Reported measurements

formula & method & heat capacity [J/(mol K)] \\
\hline
Cu0.9Ni0.1 (285 K) & experiment & 24 \\
Mn (293 K) & experiment & 26.45 \\